Reported measurements

Task: give the experimental result for Cu.
Answer: Seebeck coefficient 1.85 μV/K

Task: give the experimental result for W (173 K).
Answer: Seebeck coefficient -2 μV/K

Task: give the experimental result for Bi0.3Sb1.7Te3 (1.8e+19 carriers per cm³, p-type, matrix without SiC).
Answer: Seebeck coefficient 188 μV/K

Q: What Seebeck coefficient has been measured for V6O11 (metallic phase, above 177 K transition)?
A: -10 μV/K.